Measured properties

In the laboratory, Pt (annealed, high-purity grade, 293 K) shows a resistivity of 11 μΩ cm.